In0.6Pb0.4 | experimental | superconducting temperature 6.4 K
W3Os (Pm-3n, A15) | experimental | superconducting temperature 11 K
Nb3Ge (Pm-3n, A15, maximum observed) | experimental | superconducting temperature 23 K
Sn (white) | experimental | superconducting temperature 3.7 K
NbN0.66O0.10 (tetragonal NbN) | experimental | superconducting temperature 8.1 K
Ta (polycrystal, annealed wire) | experimental | superconducting temperature 4.5 K
Ga (amorphous) | experimental | superconducting temperature 8.5 K
Rb3C60 (approximate value) | experimental | superconducting temperature 29 K
Bi2Pd (monoclinic, α) | experimental | superconducting temperature 1.7 K
YBa2Cu3O7 (ceramic, maximum negative slope of anomaly) | experimental | superconducting temperature 92 K
Bi1.6Pb0.4Sr1.6La0.4CuO6 (highest Tc, O6+delta) | experimental | superconducting temperature 39 K
B4Rh4Y (B4CeCo4 type) | experimental | superconducting temperature 11 K